Experimental results

Be (hcp) by measurement -> Young's modulus 300 GPa
ZrB2 (ceramic, 1073 K) by measurement -> Young's modulus 480 GPa
Ti0.45Cr0.55N (film, vacuum-arc coating, 1.0 kV pulsed bias) by measurement -> Young's modulus 333 GPa
Be (293 K) by measurement -> Young's modulus 289 GPa
SiO2 (quartz, along a) by measurement -> Young's modulus 80 GPa
TiAl (P4/mmm, polycrystal, L1_0 (gamma), single-phase, composition off-stoichiometric, as extruded, 873 K) by measurement -> Young's modulus 151.7 GPa
RbF (Fm-3m, polycrystal, NaCl structure, Voigt-Reuss-Hill average of single-crystal constants, 298 K) by measurement -> Young's modulus 33.35 GPa
SiC (ceramic, commercial armor ceramic, density 3.10 g/cm3) by measurement -> Young's modulus 420 GPa
C (diamond, along [100]) by measurement -> Young's modulus 1053 GPa
Cu (polycrystal, rolled and annealed) by measurement -> Young's modulus 119.6 GPa
Fe0.65Ni0.35 (polycrystal, annealed, 36% Ni by weight) by measurement -> Young's modulus 130 GPa
Ca by measurement -> Young's modulus 26 GPa